{"formula": "Cu3(CO3)2(OH)2 (at 625 nm, azurite, mean over grain orientations, in air, unpolarised)", "source": "measured", "reflectance [%]": 7.7}
{"formula": "Au (film, at 8000 nm, evaporated)", "source": "measured", "reflectance [%]": 98}
{"formula": "Pd2Sb (Cmc21, at 650 nm, naldrettite, R1, in air)", "source": "measured", "reflectance [%]": 58}
{"formula": "Al (film, at 220 nm, freshly evaporated opaque film)", "source": "measured", "reflectance [%]": 92}
{"formula": "As (Cmce, at 420 nm, arsenolamprite, R1, natural mineral)", "source": "measured", "reflectance [%]": 43}
{"formula": "Mo (at 4000 nm)", "source": "measured", "reflectance [%]": 91}
{"formula": "Ag (at 950 nm)", "source": "measured", "reflectance [%]": 99}
{"formula": "Cu3BiS3 (P212121, at 580 nm, wittichenite, R1, minimum polarisation)", "source": "measured", "reflectance [%]": 34}
{"formula": "IrSbS (at 699 nm, tolovkite)", "source": "measured", "reflectance [%]": 44}
{"formula": "Fe (at 1000 nm, mean of natural iron samples, polished section)", "source": "measured", "reflectance [%]": 57}
{"formula": "Ag (at 600 nm, polished native silver, in air)", "source": "measured", "reflectance [%]": 90}
{"formula": "Cd (at 5240 nm, cast)", "source": "measured", "reflectance [%]": 96}
{"formula": "Se (at 200 nm)", "source": "measured", "reflectance [%]": 15}
{"formula": "Rh (at 10000 nm, polished, near-normal incidence)", "source": "measured", "reflectance [%]": 95}
{"formula": "SnS (Pnma, at 700 nm, herzenbergite, R2, higher of two polarisations)", "source": "measured", "reflectance [%]": 43}
{"formula": "Bi2Se2Te (at 580 nm, skippenite, R1, lower reflectance of anisotropic section, natural sample)", "source": "measured", "reflectance [%]": 49}
{"formula": "Zn (at 265 nm, in the basal plane)", "source": "measured", "reflectance [%]": 77}
{"formula": "Ag3AsS3 (R3c, at 580 nm, proustite, R1, lower of two polarisations)", "source": "measured", "reflectance [%]": 28}
{"formula": "Ag (film, at 247 nm)", "source": "measured", "reflectance [%]": 27}
{"formula": "Pt (film, at 256 nm)", "source": "measured", "reflectance [%]": 44}
{"formula": "Sn (at 546.1 nm, bulk solid)", "source": "measured", "reflectance [%]": 80}
{"formula": "Fe (at 1000 nm)", "source": "measured", "reflectance [%]": 69}
{"formula": "PbS (Fm-3m, at 470 nm, galena, polished mineral surface, in air)", "source": "measured", "reflectance [%]": 47}
{"formula": "Fe0.912S (at 546 nm, pyrrhotite, 47.7 at. % metals, in the basal plane)", "source": "measured", "reflectance [%]": 34}